Measured properties

Researchers measured Pb5Bi6Se14 (powder, monoclinic) and found that its unit cell is a = 21.537 Å, b = 4.202 Å, c = 16.028 Å.

When Y3Al5O12 (Ia-3d, garnet) is measured, the unit cell is a = 12.03 Å.

Researchers measured CsCoCl3 (P63/mmc, hexagonal, CsNiCl3 type) and found that its unit cell is a = 7.19 Å, c = 6.03 Å.

Researchers measured Na6K2(Al6Si6O24)(SO4)(H2O)2 (pitiglianoite, hexagonal supercell) and found that its unit cell is a = 22.23 Å.

When Th0.56Na0.44B6 (cubic hexaboride) is measured, the unit cell is a = 4.127 Å.

Researchers measured KCl (calibration standard) and found that its unit cell is a = 6.292 Å.

Researchers measured PtFe (P4/mmm, tetraferroplatinum) and found that its unit cell is a = 3.84 Å, c = 3.72 Å.

Researchers measured Ca6.4(H0.6Si2O7)2(OH)2 (killalaite) and found that its unit cell is a = 6.807 Å, b = 15.459 Å, c = 6.811 Å.

Researchers measured NbN (Bi) and found that its unit cell is a = 2.95 Å, c = 11.25 Å.

When Na4Zr2(SiO4)3 (R3c) is measured, the unit cell is a = 9.189 Å, c = 22.203 Å.

When Ga3Cs (I-4m2, Ga3Rb type) is measured, the unit cell is a = 6.39 Å.

Researchers measured Tl2Ba2CuO5.996 (Tl-2201, tetragonal, sample with Tc 73 K) and found that its unit cell is a = 3.862 Å, c = 23.225 Å.

Researchers measured CoGe (mC16) and found that its unit cell is a = 11.65 Å, b = 3.81 Å, c = 4.95 Å.

When Mn3O4 (cubic spinel (β), 1543 K) is measured, the unit cell is a = 8.64 Å.

When AlN (F-43m, zincblende) is measured, the unit cell is a = 4.35 Å.

When Bi0.94Sm0.06Fe0.98Mn0.02O3 (film, Pnma, nominal composition, coexisting with R3c phase) is measured, the unit cell is a = 5.56 Å, b = 16.06 Å, c = 11.28 Å.